AgCN | measured | heat of fusion 12 kJ/mol